| formula | Néel temperature [K], experimental |
|---|---|
| Fe0.94S | 600 |
| UOS (tetragonal) | 55 |
| VF2 (P42/mnm, transition to incommensurate spiral structure along c) | 7 |
| NaNiF3 | 142 |
| Mn3CoN0.74 (polycrystal) | 252 |
| YbAl0.93Fe0.07B4 (α, approximate) | 7 |
| Ho (P63/mmc, hcp) | 133 |
| FeVO3 (R-3c, corundum) | 446 |
| U2RhIn8 | 117 |
| La0.4Ca0.6MnO3 (perovskite) | 170 |
| Dy (helical below this temperature) | 179 |
| La0.35Ca0.65MnO3 (Pnma, CE-type magnetic structure, charge-ordered below 275 K) | 160 |